In the laboratory, Y (SOL-B) shows a heat of fusion of 2.7 kcal/mol.